Laboratory data

Measurements on KCl (along [100], 293 K) yield a longitudinal speed of sound of 4.48 km/s.
Measurements on Cu (commercially pure) yield a longitudinal speed of sound of 4.75 km/s.
By experiment, one obtains for MnF2 (along [110], 4.2 K) a longitudinal speed of sound of 6.6 km/s.